Values from experiment

composition	melting point (measured) [°C]
KAlSiO4 (kalsilite)	1750
PdF2	952